[experimental] V2O5 (298 K): formation enthalpy = -380 kcal/mol
[experimental] P4S3 (A, 298 K): formation enthalpy = -54 kcal/mol
[experimental] TaOCl3 (298 K): formation enthalpy = -213 kcal/mol
[experimental] KO2 (298 K): formation enthalpy = -68 kcal/mol
[experimental] Pb4SiO6 (crystalline, 298 K): formation enthalpy = -431 kcal/mol
[experimental] DyCl3 (γ, 298 K): formation enthalpy = -236 kcal/mol
[experimental] N2H5Br(HBr) (solid, 298 K): formation enthalpy = -65 kcal/mol
[experimental] BiI3 (AsI3 type, 298 K): formation enthalpy = -36 kcal/mol
[experimental] PbI2 (from solid iodine): formation enthalpy = -40 kcal/mol
[experimental] NaBH4 (298 K): formation enthalpy = -46 kcal/mol
[experimental] NaNH4HPO4(H2O)4 (298 K): formation enthalpy = -683 kcal/mol
[experimental] PbCrO4 (298 K): formation enthalpy = -225 kcal/mol
[experimental] Ni6P5 (298 K): formation enthalpy = -133 kcal/mol
[experimental] MoCl5 (298 K): formation enthalpy = -126 kcal/mol
[experimental] PrO1.833 (298 K): formation enthalpy = -228 kcal/mol
[experimental] MnF2 (298 K): formation enthalpy = -189 kcal/mol
[experimental] NH4Br (solid): formation enthalpy = -66 kcal/mol
[experimental] PbO (yellow, 298 K): formation enthalpy = -52 kcal/mol
[experimental] MnO2: formation enthalpy = -126 kcal/mol
[experimental] BaH2 (298 K): formation enthalpy = -43 kcal/mol
[experimental] NaHS(H2O)2: formation enthalpy = -200 kcal/mol
[experimental] As (γ, 298 K): formation enthalpy = 3.5 kcal/mol
[experimental] SrCO3 (amorphous): formation enthalpy = -278 kcal/mol
[experimental] VCl2 (298 K): formation enthalpy = -102 kcal/mol